NiAs2 (rammelsbergite) | experimental | unit cell a = 4.757 Å, b = 5.797 Å, c = 3.542 Å